Values from experiment

| composition | bulk modulus [GPa], lab-measured |
|---|---|
| Mg2SiO4 (Pnma, forsterite) | 130 |
| Y2O3 | 143 |